Experimental results

In the laboratory, Au0.85Ni0.15 (95 wt% Au, 5 wt% Ni contact alloy, average value, 293 K) shows a density of 18.3 g/cm³.

According to lab measurements, KHSO4 (Pbca, mercallite, synthetic) has a density of 2.318 g/cm³.

According to lab measurements, C (P63/mmc, lonsdaleite) has a density of 3.5207 g/cm³.

According to lab measurements, Ca3(PO4)2 (R3c, β-TCP, theoretical density from cell) has a density of 3.066 g/cm³.